composition	density (experimental) [g/cm³]
NaEr(SO4)2	4.16